Experimental results

compound	extinction coefficient (experimental)
ZnTe (film, at 700 nm)	0.19
Pt (at 488 nm)	3.37
Sn (film, at 10000 nm, white tin, 78 K)	55.8
Al2O3 (R-3c, at 7143 nm, corundum, in the basal plane, 298 K)	0.0036
MoSi2 (I4/mmm, at 400 nm, C11b, along c)	3.469
Sb2S3 (at 800 nm, crystalline state)	0.008
Ag (at 250 nm)	1.32
Ni (at 9537 nm)	35.3